Measured properties

Q: What unit cell has been measured for MgNd6Ge2S14 (hexagonal)?
A: a = 10.07 Å, c = 5.805 Å.

Q: What unit cell has been measured for ZnK4(P3O9)2(H2O)6 (originally described as tetrahydrate)?
A: a = 12.444 Å, b = 10.978 Å, c = 9.624 Å.